Reported measurements

Measurements on SiO2 (β-quartz) yield an elastic constant C44 of 36.06 GPa.
Measurements on NaNO3 (nitratine, 298 K) yield an elastic constant C44 of 11.3 GPa.
By experiment, one obtains for Be3Al2Si6O18 (beryl, 298 K) an elastic constant C44 of 65.36 GPa.
By experiment, one obtains for Ne (fcc, 6 K) an elastic constant C44 of 0.93 GPa.
Measurements on MgO (periclase, 873 K) yield an elastic constant C44 of 148.6 GPa.
By experiment, one obtains for SrO (Fm-3m, rock salt, 298 K) an elastic constant C44 of 55.87 GPa.
By experiment, one obtains for W (bcc) an elastic constant C44 of 151.4 GPa.
Measurements on SiO2 (quartz, adiabatic) yield an elastic constant C44 of 59 GPa.